[experimental] MgAs4 (P41212): density = 4.62 g/cm³
[experimental] MnTiO3 (R-3, pyrophanite, calculated from lattice constants): density = 4.58 g/cm³
[experimental] NH4Br (solid, cubic, 300 K): density = 2.4314 g/cm³
[experimental] Ag (from specific gravity): density = 10.53 g/cm³